Reported measurements

composition, source, diffusion prefactor D0 [cm²/s]
"Nb0.90U0.10 (polycrystal, for Nb, 1973 to 2173 K)", measured, 5.2
"Fe (Im-3m, polycrystal, α, for V, 1028 to 1148 K)", measured, 1.4